The bandgap is 2.25 eV for Hg3S2I2 and 2.1 eV for Cu2ZnGeS4 (orthorhombic).